Reported measurements

In the laboratory, La1.9Sr0.1CuO4 (bulk) shows a unit cell of a = 3.784 Å.

In the laboratory, Cu2OCl2 (melanothallite) shows a unit cell of a = 7.448 Å, b = 9.599 Å, c = 9.689 Å.

In the laboratory, LiAlMnO4 (spinel) shows a unit cell of a = 8.12 Å.

According to lab measurements, WB2 (film, hexagonal, tentative phase assignment, fine-grained in amorphous film) has a unit cell of a = 3.09 Å, c = 3.04 Å.

In the laboratory, V (99.74% V, 0.1% O, 293 K) shows a unit cell of a = 3.029 Å.

In the laboratory, TiSe2 (P-3m1, 1T) shows a unit cell of a = 3.54 Å, c = 6.01 Å.

According to lab measurements, ZnIn2S4 (polytype IIb) has a unit cell of c = 24.68 Å.

In the laboratory, CrB2 (P6/mmm, θ, AlB2 type) shows a unit cell of a = 2.969 Å, c = 3.066 Å.